Values from experiment

| formula | thermal conductivity [W/(m K)], measured |
|---|---|
| CaO (373 K) | 16 |
| ZnSe (300 K) | 16 |
| TbB6 (293 K) | 20 |
| Al2O3 (ceramic, 99.5% alumina, sintered, not fully dense, 293 K) | 31 |
| Mg (room temperature or 0-100 C mean) | 157 |
| Co (1100 K) | 51 |
| Bi (polycrystal, electrolytic, cast, 83 K) | 26 |
| GaAs (F-43m, sphalerite, 300 K) | 56 |
| Ag | 398 |
| LiTaO3 (298 K) | 4.4 |
| Zn | 110 |
| ThO2 (sample density 9.11 g/cm3, 600 K) | 6.6 |
| Ni (293 K) | 92 |
| CeO2 (ceramic, typical insulator ceramic) | 12 |
| Ti (commercially pure, grade 2, 273 K) | 22 |
| Cu (400 K) | 379 |
| CeO2 (ceramic, bulk density 6.20 g/cm3, not fully dense, 422 K) | 9 |
| Cd (293 K) | 92 |
| Re (mean over 0-100 C, 273 to 373 K) | 48 |
| CaSO4 (anhydrite, mineral cement in sandstone, 293 K) | 6.3 |
| CuInTe2 (298 K) | 5.8 |
| Au (fcc, 273 K) | 314 |
| TiO2 (ceramic, 400 K) | 8.8 |
| Eu0.2Yb0.2Ca0.6Mg2Bi2 (P-3m1, CaAl2Si2 type, p-type, total, 300 K) | 1.5 |
| MgAl2O4 | 13 |
| SrB6 (Pm-3m, CaB6 type) | 20 |
| Bi2S3 (Pnma, polycrystal, lattice part, doped with 0.5 wt% SnCl4, 673 K) | 0.53 |
| CsBr (cubic, 273 K) | 0.94 |
| AlN (film, 301 nm film, 38% N2/Ar, interface resistance separated) | 6.7 |
| ZnSiAs2 (298 K) | 14 |
| Fe3O4 (385.6 K) | 4.3 |
| Fe (Armco iron, 99.75% pure, 200 K) | 81 |